- (SbO)2WO4 (P21212, at 589 nm, tungstibite, least principal value): refractive index (experimental) 2.285
- BaCe(CO3)2F (at 589 nm, huanghoite, natural mineral, mixed rare earths, along c): refractive index (experimental) 1.588
- Na2MgAlF7 (at 589 nm, weberite, least principal value): refractive index (experimental) 1.346
- Na2Ca(SO4)2 (at 589 nm, least principal value): refractive index (experimental) 1.515
- NaSiAlO4 (at 589 nm, nepheline, along c): refractive index (experimental) 1.533
- CdS (at 633 nm, uniaxial crystal, in the basal plane): refractive index (experimental) 2.46
- CaMgSi2O6 (C2/c, at 589 nm, diopside, natural gem, some Fe replaces Mg, approximate, greatest principal value): refractive index (experimental) 1.71
- Pt (at 1550 nm): refractive index (experimental) 5.31